Laboratory data

According to lab measurements, CoCl2 (zero surface coverage, for 3-chloropentane, 323 to 353 K) has a heat of adsorption of 8.59 kcal/mol.
According to lab measurements, MnCl2 (zero surface coverage, for 2-chloro-1-butene, 343 to 368 K) has a heat of adsorption of 11.9 kcal/mol.
According to lab measurements, Ta (film, chemisorption, low coverage, for N2, 298 K) has a heat of adsorption of 140 kcal/mol.
In the laboratory, W (desorption energy, dilute adlayer, for H) shows a heat of adsorption of 74 kcal/mol.
In the laboratory, Co (dilute layer, chemisorption, approximate, for H2) shows a heat of adsorption of 24 kcal/mol.
In the laboratory, Ni ((110) face, initial heat, low coverage, for H2) shows a heat of adsorption of 21.5 kcal/mol.
In the laboratory, Mo (film, zero coverage, for H2, 293 K) shows a heat of adsorption of 40 kcal/mol.
According to lab measurements, Ni ((110) face, initial, low coverage, for CO) has a heat of adsorption of 30 kcal/mol.
According to lab measurements, W (physisorption, approximate, for Ar) has a heat of adsorption of 1.9 kcal/mol.
In the laboratory, Ag (metal-atom bond strength, relative to free gas atom, for O) shows a heat of adsorption of 80 kcal/mol.
According to lab measurements, Pt ((111) face, for CO) has a heat of adsorption of 32 kcal/mol.
According to lab measurements, Ni (independent of coverage, for H2, 90 K) has a heat of adsorption of 22 kcal/mol.